{"formula": "Ca(Li0.3333Nb0.6667)0.92Zr0.08O3 (ceramic, CaTiO3-type orthorhombic perovskite, at microwave frequency (4-7 GHz), oxygen-deficient O3-δ, sintered at 1170 C, no B2O3)", "source": "experimental", "static permittivity": 29}
{"formula": "BaTiTe3O9 (ceramic, at 7.6 GHz)", "source": "experimental", "static permittivity": 29}
{"formula": "SiO2 (amorphous, fused quartz, at 10 GHz, 298 K)", "source": "experimental", "static permittivity": 3.8}
{"formula": "BaSr4Ta4O15 (ceramic, microwave frequency)", "source": "experimental", "static permittivity": 32}
{"formula": "S (orthorhombic, at high radio frequency, along a)", "source": "experimental", "static permittivity": 3.6}
{"formula": "LaScO3 (amorphous, film, approximate, common value for the scandates)", "source": "experimental", "static permittivity": 22}
{"formula": "Ba3ZnTa2O9 (ceramic, complex perovskite, microwave, about 12 GHz)", "source": "experimental", "static permittivity": 30}
{"formula": "AlN (P63mc, wurtzite)", "source": "experimental", "static permittivity": 9.4}